compound, source, activation energy of diffusion [kcal/mol]
"Cd (same parallel and perpendicular to c, for Hg, 428 to 573 K)", lab-measured, 19
"Th (polycrystal, α, for Fe)", lab-measured, 19